Reported measurements

- Ni0.9937Fe0.0063 (polycrystal): Curie temperature (lab-measured) 359 °C
- MnFe0.5Cr1.5O4: Curie temperature (lab-measured) -49 °C
- Fe0.312Cr0.688: Curie temperature (lab-measured) 268 °C
- Fe3C (orthorhombic): Curie temperature (lab-measured) 215 °C
- Fe0.512Ni0.488: Curie temperature (lab-measured) 500 °C
- Li0.5Fe2.5O4: Curie temperature (lab-measured) 670 °C
- Fe3O4 (magnetite): Curie temperature (lab-measured) 590 °C
- Fe81.6Ga18.4 (Galfenol, typical value): Curie temperature (lab-measured) 670 °C
- LiFe5O8: Curie temperature (lab-measured) 620 °C
- Ni0.087Pd0.913: Curie temperature (lab-measured) -116 °C
- CoMnO3 (ilmenite): Curie temperature (lab-measured) 119 °C
- Mg0.85Mn0.45Fe1.7O4 (ceramic): Curie temperature (lab-measured) 275 °C
- Ni0.358Fe0.642: Curie temperature (lab-measured) 250 °C
- CoFe2O4 (Fd-3m, ceramic, spinel, sintered 1100 C 10 min, 50% dense): Curie temperature (lab-measured) 525 °C
- MgGa0.9Fe1.1O4 (Fd-3m, polycrystal, spinel, slowly cooled): Curie temperature (lab-measured) -30 °C
- Li0.5Fe0.5Cr2O4: Curie temperature (lab-measured) 80 °C
- Fe3Ge (P63/mmc, epsilon (D0_19)): Curie temperature (lab-measured) 382 °C
- Fe0.562Ni0.438 (45 wt% Ni, soft magnetic alloy): Curie temperature (lab-measured) 400 °C
- Gd3Fe5O12 (Ia-3d, garnet): Curie temperature (lab-measured) 292 °C
- Mg0.8Cu0.2Fe1.36Cr0.64O4 (spinel): Curie temperature (lab-measured) 130 °C
- Ni0.78Fe0.22: Curie temperature (lab-measured) 600 °C
- Fe3GeC0.45 (face-centered cubic T3BCx carbide): Curie temperature (lab-measured) 395 °C
- Li0.6Fe2.2Ti0.2O4 (ceramic, spinel): Curie temperature (lab-measured) 602 °C
- Y2.66Gd0.34Fe4.19Al0.67Mn0.09O12 (Ia-3d, ceramic, garnet, fluid energy milled, sintered 3 h): Curie temperature (lab-measured) 185 °C
- Ni0.5Zn0.5Fe2O4 (ferrimagnetic, Zn content approximate): Curie temperature (lab-measured) 308.5 °C
- Ni0.5Fe0.5 (nominal 50/50 commercial-type soft magnetic alloy): Curie temperature (lab-measured) 480 °C
- Fe (Im-3m, bcc): Curie temperature (lab-measured) 761 °C
- Fe0.513Co0.487 (50 wt% Co, approximate composition): Curie temperature (lab-measured) 950 °C
- Ca2FeMoO6 (ordered perovskite): Curie temperature (lab-measured) 104 °C
- Ni0.964Co0.036Mn0.02Fe1.9O4 (polycrystal): Curie temperature (lab-measured) 585 °C
- Co0.04Fe1.96O3: Curie temperature (lab-measured) 525 °C
- Ni0.744Fe0.214Cr0.042 (75.5Ni-20.7Fe-3.8Cr by weight, slowly cooled): Curie temperature (lab-measured) 455 °C